Measured properties

- Ba2FeS3 (relative to Fe metal, for Fe, 78 K): isomer shift (experimental) 0.75 mm/s
- TeCl2 (relative to 125I/Cu source, for Te, 80 K): isomer shift (experimental) 1.3 mm/s
- CoO (relative to metallic iron; Fe2+ from 57Co decay in CoO source, for Fe): isomer shift (experimental) 1.1 mm/s
- Mg2Sn (relative to SnO2 at room temperature, for Sn): isomer shift (experimental) 1.8 mm/s
- Sb2S3 (stibnite, analysed composition Sb2S2.97, relative to 121Sb in SnO2, for Sb, 77 K): isomer shift (experimental) -14.32 mm/s
- K3Fe(CN)6 (against metallic iron, for Fe, 108 K): isomer shift (experimental) -0.062 mm/s
- Cu2SnTe3 (against ZnTe source, for Te): isomer shift (experimental) 0.24 mm/s
- Na4Fe(CN)5(NO2) (centre shift relative to sodium nitroprusside, low-spin Fe(II), for Fe): isomer shift (experimental) 0.26 mm/s